Reported measurements

As measured, Sr3Si2O7(H2O)3 (at 589 nm, least principal value) is found to have a refractive index of 1.602.

CaF2 (Fm-3m, at 589 nm, fluorite, green natural crystal) was studied experimentally, and its refractive index equals 1.4335.

PdO (visible range) was studied experimentally, and its refractive index equals 2.8.

As measured, CaB6O10(H2O)5 (at 589 nm, gowerite) is found to have a refractive index of 1.501.

P (tetragonal, greatest principal value) was studied experimentally, and its refractive index equals 3.15.

Na2Mg3Al2Si8O22(OH)2 (C2/m, at 589 nm, glaucophane II, middle principal value) was studied experimentally, and its refractive index equals 1.612.

ZnO (at 3390 nm, in the basal plane) was studied experimentally, and its refractive index equals 1.902.

As measured, TiO2 (P42/mnm, at 589 nm, rutile, natural crystal, least principal value) is found to have a refractive index of 2.616.